## MgCl2
Experimental results
melting point: 708 °C

## SiO2 (quartz)
Experimental results
melting point: 1550 °C

## Y3Fe5O12 (Ia-3d, garnet, incongruent, in air)
Experimental results
melting point: 1555 °C

## Ag2FeSnS4 (incongruent)
Experimental results
melting point: 649 °C

## Mg2Si (cubic, congruent)
Experimental results
melting point: 1085 °C

## Rh (rounded to nearest 100 °C)
Experimental results
melting point: 2000 °C

## PuI3 (Cmcm, orthorhombic, PuBr3 type)
Experimental results
melting point: 777 °C

## HfN (Fm-3m, δ, NaCl type, under 100 kPa N2)
Experimental results
melting point: 3387 °C

## Cd8Ag5 (incongruent)
Experimental results
melting point: 640 °C

## Bi (metallic, trigonal)
Experimental results
melting point: 268.3 °C

## UAl2 (Fd-3m, MgCu2 type)
Experimental results
melting point: 1590 °C

## KOH
Experimental results
melting point: 404 °C

## Pd0.4Ag0.6
Experimental results
melting point: 1230 °C

## FeO (wuestite)
Experimental results
melting point: 1377 °C

## Zr (β bcc)
Experimental results
melting point: 1852 °C

## Sn4Co9Te4 (congruent)
Experimental results
melting point: 1147 °C

## B5H11
Experimental results
melting point: -123.3 °C

## WO3
Experimental results
melting point: 1472 °C

## NaSc(SO4)2 (congruent)
Experimental results
melting point: 1020 °C

## ZrI4 (in sealed tube)
Experimental results
melting point: 499 °C

## NaBO2(H2O)4
Experimental results
melting point: 57 °C

## SnSb (Fm-3m, NaCl type)
Experimental results
melting point: 425 °C

## Bi2S3 (Pnma, orthorhombic)
Experimental results
melting point: 775 °C

## CaSO4 (α, approximate)
Experimental results
melting point: 1450 °C

## CuI
Experimental results
melting point: 601 °C

## Na
Experimental results
melting point: 96.5 °C

## BaYb2F8
Experimental results
melting point: 985 °C

## KAlSi3O8 (potassium feldspar, monoclinic)
Experimental results
melting point: 1150 °C

## Cs2BaBr4
Experimental results
melting point: 588 °C

## CsI (simple cubic)
Experimental results
melting point: 621 °C

## UB2
Experimental results
melting point: 2385 °C

## NaMgCl3 (incongruent)
Experimental results
melting point: 450 °C